Reported measurements

SiC (F-43m, 3C, indirect, exciton gap) by measurement -> band gap 2.42 eV
KTaO3 (Pm-3m, perovskite, cubic, second of two analyses, Faraday effect, 77 K) by measurement -> band gap 3.65 eV
SiC (3C, indirect, at zero temperature) by measurement -> band gap 2.42 eV
InSb (direct, mainly room-temperature values) by measurement -> band gap 0.17 eV
Hg3(NCN)2Cl2 (Pca21, direct, approximate) by measurement -> band gap 3.1 eV
OsSbS (thermal gap, from data above 700 K, resistivity vs temperature) by measurement -> band gap 1.2 eV
WO3 (approximate) by measurement -> band gap 2.8 eV
HgI2 (tetragonal, 298 K) by measurement -> band gap 2.13 eV
ZnTe (direct; zincblende and wurtzite not distinguished, 300 K) by measurement -> band gap 2.26 eV
SiC (cubic, indirect, 300 K) by measurement -> band gap 2.5 eV
InSb (deduced from injection laser emission in magnetic field, magnetooptic laser emission, 10 K) by measurement -> band gap 0.23 eV
CsCdInTe3 by measurement -> band gap 1.78 eV
P (red, approximate) by measurement -> band gap 1.5 eV
Mg2Sn (cubic) by measurement -> band gap 0.25 eV
KBr by measurement -> band gap 7.4 eV
CuIn(Se0.87S0.13)2 (film, solution-processed, 45 nm grains) by measurement -> band gap 1.1 eV